NaCa2Si3O8(OH) (pectolite-1A) | measured | unit cell a = 7.98 Å, b = 7.023 Å, c = 7.018 Å
Gd1.32Pb1.68Ge1.67Se7 (hexagonal) | measured | unit cell a = 10.428 Å, c = 6.638 Å